Values from experiment

composition & method & optical gap [eV] \\
\hline
GaAs (amorphous, film, rf sputtered, unhydrogenated, Ga excess, optical absorption) & experiment & 1.0 \\
Na0.792K0.008Ba0.2Nb0.8Ti0.2O3 (ceramic, UV-visible) & experiment & 3.4 \\